- VF2: Néel temperature (measured) 7 K
- CeSb0.70Te0.28 (Fm-3m, rocksalt): Néel temperature (measured) 2 K
- NdOs2Al10 (Cmcm, YbFe2Al10 type): Néel temperature (measured) 2.2 K
- SrFeO2F (perovskite, approximate value): Néel temperature (measured) 685 K
- Fe3(PO4)2(H2O)8 (vivianite): Néel temperature (measured) 8.8 K
- CePd2Si2: Néel temperature (measured) 10 K
- GdAg: Néel temperature (measured) 145 K
- Nd (P63/mmc, α, dhcp, hexagonal sites): Néel temperature (measured) 20 K
- LaTiO3 (Pnma): Néel temperature (measured) 130 K
- La2CuO4 (vacuum annealed, surface partly decomposed): Néel temperature (measured) 326 K
- GdCu4Al (P6/mmm, CaCu5 type): Néel temperature (measured) 42 K
- Rb2NiF4: Néel temperature (measured) 94 K